Bi2Te3 (band curvature mass, multivalley, longitudinal, 298 K) by measurement -> hole mass 0.207 m_e
CdS (P63mc, wurtzite, A valence band, in the basal plane) by measurement -> hole mass 0.7 m_e
AgBr (transverse, 4.2 K) by measurement -> hole mass 0.79 m_e
InSb (F-43m, zincblende, heavy holes) by measurement -> hole mass 0.39 m_e
AgBr (Fm-3m, rocksalt, band mass, L point, corrected for polaron coupling, transverse) by measurement -> hole mass 0.52 m_e
Si (weighted average) by measurement -> hole mass 0.56 m_e
In0.53Ga0.47As (F-43m, zinc blende, along [111], heavy holes) by measurement -> hole mass 0.6 m_e
CdS by measurement -> hole mass 0.74 m_e
CdTe (heavy holes) by measurement -> hole mass 0.6 m_e
GaAs (approximate, perpendicular to quantum well layers, light holes) by measurement -> hole mass 0.08 m_e
GaAs by measurement -> hole mass 0.6 m_e
ZnSe (cubic, light holes) by measurement -> hole mass 0.145 m_e